compound	electron mobility (measured) [cm²/(V s)]
GaP (F-43m, zinc blende, 300 K)	190
GaAs (film, LPE epitaxial layer, highest value, 298 K)	9000
In0.53Ga0.47As (doped n-type, majority carriers, 298 K)	7000
Si (lightly doped, high quality bulk, 300 K)	1500
Ga2O3 (C2/m, β)	182
GaSb (purest available material, drift, 300 K)	3750
InAs (approximate, depends on doping and preparation)	33000
Si (pure material, 300 K)	1500